compound & method & unit cell \\
\hline
Na0.9K0.1Cl & experiment & a = 5.716 Å \\
Nd2CuO4 (I4/mmm, polycrystal, T' (Nd2CuO4 type), oxygen content 3.95 by TGA) & experiment & a = 3.945 Å, c = 12.174 Å \\
ErVO3 & experiment & a = 5.262 Å, b = 5.604 Å, c = 7.578 Å \\
Sm6CdGe2S14 (rhombohedral) & experiment & a = 9.979 Å \\
AgFe3(SO4)2(OH)6 (argentojarosite, synthetic) & experiment & a = 7.35 Å \\
K2Cu(SO4)Cl2 (chlorothionite, synthetic) & experiment & a = 6.117 Å, b = 7.713 Å, c = 16.165 Å \\
CeCoSi (P4/nmm, PbFCl type) & experiment & a = 4.036 Å, c = 6.935 Å \\
LaNi0.75W0.25O3 (Fm-3m, cubic, doubled perovskite cell, printed as 2a) & experiment & a = 7.884 Å \\
CdDy (Pm-3m, CsCl type, 298 K) & experiment & a = 3.716 Å \\
Re (hexagonal) & experiment & a = 2.76 Å \\
NiS (hexagonal) & experiment & a = 9.616 Å \\
Rb2KC60 (fcc) & experiment & a = 14.364 Å \\
BaSO4 (barite, 299 K) & experiment & a = 8.878 Å, b = 5.45 Å, c = 7.152 Å \\
RuSi (Pm-3m, α, CsCl type) & experiment & a = 2.9 Å \\
AgHgSI (high-temperature orthorhombic) & experiment & a = 7.732 Å \\
CuN3 (I41/a, tetragonal, 298 K) & experiment & a = 8.65 Å, c = 5.59 Å \\